E_g(NaEr(MoO4)2) = 3.69 eV.

For CsZnErSe3, E_g = 2.63 eV.